Researchers measured TmI2 and found that its melting point is 756 °C. When Y3Sc2Ga3O12 (garnet) is measured, the melting point is 1877 °C. When TiO2 (rutile) is measured, the melting point is 1843 °C. Researchers measured NaAlSi3O8 (albite) and found that its melting point is 1118 °C. Researchers measured LiAlSi2O6 (high-temperature tetragonal spodumene) and found that its melting point is 1423 °C. Researchers measured B2O3 and found that its melting point is 445 °C. When CuBiSe2 is measured, the melting point is 585 °C. When Si2F6 (triple point, vapour pressure slightly above 1 atm) is measured, the melting point is -18.2 °C. When Pd4S is measured, the melting point is 761 °C. Researchers measured Na2Te (Fm-3m, C1 type) and found that its melting point is 1035 °C. When Ti3P (incongruent) is measured, the melting point is 1760 °C. When Al(PO3)3 is measured, the melting point is 1537 °C. When CaCl2(H2O)6 is measured, the melting point is 29 °C. When BPO4 is measured, the melting point is 1600 °C. Researchers measured SrO (relative to alumina at 2042 C) and found that its melting point is 2660 °C. When HNO3(H2O)3 (solid, congruent) is measured, the melting point is -18 °C. When CsCl is measured, the melting point is 638 °C. When V3Si (cubic) is measured, the melting point is 1935 °C. Researchers measured Rb2Se and found that its melting point is 733 °C. When Al (polycrystal, 1145 commercial-purity, annealed) is measured, the melting point is 660 °C. When Zn2SiO4 is measured, the melting point is 1500 °C. Researchers measured Sm2O3 and found that its melting point is 2262 °C. Researchers measured MgO (whisker) and found that its melting point is 2799 °C. When ZnTe (F-43m, zincblende) is measured, the melting point is 1300 °C. When NH4NO3 (solid) is measured, the melting point is 168 °C. Researchers measured CaCl2(H2O)6 (incongruent) and found that its melting point is 29.7 °C. When Ga2Se is measured, the melting point is 920 °C. When KI is measured, the melting point is 680 °C. When Sb2S3 is measured, the melting point is 560 °C. When ThSe (Fm-3m, NaCl type, stoichiometric composition) is measured, the melting point is 1880 °C. When Pb3O4 (minium, under oxygen pressure preventing decomposition) is measured, the melting point is 830 °C. Researchers measured MgO (periclase) and found that its melting point is 2825 °C.